Values from experiment

## Mn11(HPO3)8(OH)6 (P63mc)
Experimental results
unit cell: a = 13.196 Å, c = 5.177 Å

## Cu2Te (α_I (monoclinic), phase stable RT-448 K)
Experimental results
unit cell: a = 12.8 Å, b = 44.7 Å, c = 12.8 Å

## Sr0.5Ba0.5Nb2O6 (P4bm, tetragonal tungsten bronze)
Experimental results
unit cell: a = 12.481 Å, c = 3.954 Å

## RbTmP2O7 (NaFeP2O7 (I) type)
Experimental results
unit cell: a = 7.655 Å, b = 10.85 Å, c = 8.608 Å